Reported measurements

Researchers measured KBe2BO3F2 (at 656.3 nm, along c) and found that its refractive index is 1.4.

Researchers measured (K2S5O6)3(H2O)2 (at 589 nm, least principal value) and found that its refractive index is 1.57.

When CsBr (at 750 nm, cubic) is measured, the refractive index is 1.6861.

Researchers measured Mg2SiO4 (at 589 nm, olivine, greatest principal value) and found that its refractive index is 1.67.

When BaTiO3 (at 1064.2 nm, tetragonal, melt-grown, in the basal plane, 298 K) is measured, the refractive index is 2.3379.

When PbB4O7 (at 589 nm, least principal value) is measured, the refractive index is 1.93.

Researchers measured Nd0.05Y0.95Al3(BO3)4 (at 355 nm, along c) and found that its refractive index is 1.738.

Researchers measured H2O (ice, average index) and found that its refractive index is 1.31.

When Na2Al2Si3O10(H2O)2 (at 589 nm, natrolite, least principal value) is measured, the refractive index is 1.478.

Researchers measured Ca3Al2O6(H2O)6 (at 589 nm, isometric) and found that its refractive index is 1.604.

When Si (film, at 2000 nm) is measured, the refractive index is 3.3.

Researchers measured MgSiO3 (at 589 nm, monoclinic pyroxene, middle principal value) and found that its refractive index is 1.652.

Researchers measured Al(OH)3 (at 589 nm, greatest principal value) and found that its refractive index is 1.587.

When KClO4 (at 589 nm, orthorhombic, anisotropic crystal) is measured, the refractive index is 1.47.

Researchers measured CaSiO3 (at 589 nm, wollastonite (β), least principal value) and found that its refractive index is 1.616.

Researchers measured K2S3O6 (at 589 nm, least principal value) and found that its refractive index is 1.4934.

Researchers measured MgZn2 (at 500 nm) and found that its refractive index is 0.9.

When As2S3 (amorphous, at 1550 nm, annealed glass) is measured, the refractive index is 2.4.

When NH4NO3 (at 589 nm, ammonia-niter, orthorhombic, greatest principal value) is measured, the refractive index is 1.637.

When Zn2Cu(AsO4)2 (at 589 nm, stranskiite, least principal value) is measured, the refractive index is 1.795.

When Ca3(PO4)2 (at 589 nm, whitlockite, hexagonal) is measured, the refractive index is 1.629.

Researchers measured C (diamond, visible light) and found that its refractive index is 2.4.

Researchers measured SiO2 (at 589 nm, β-cristobalite (low), least principal value) and found that its refractive index is 1.484.

Researchers measured Be4Si2O7(OH)2 (at 589.6 nm, bertrandite, middle principal value) and found that its refractive index is 1.605.